- CsCl: spin-orbit splitting of the valence band (experimental) 0.17 eV
- BiI3 (from separation of n=1 exciton peaks A1 and B1, 77 K): spin-orbit splitting of the valence band (experimental) 0.38 eV